Experimental results

Experiments find that LiNb0.08Ta0.92O3 (at 589.3 nm, in the basal plane, 293 K) has a refractive index of 2.1984.
Experiment gives CsF (long-wavelength limit, n infinity; sixfold-coordinated structure) a refractive index of 1.469.
Experiment gives BaAl2(PO4)2(OH)2 (P-1, at 589 nm, jagowerite, greatest principal value) a refractive index of 1.71.
Experiment gives MgSO3(H2O)3 (Pna21, at 589 nm, middle principal value) a refractive index of 1.555.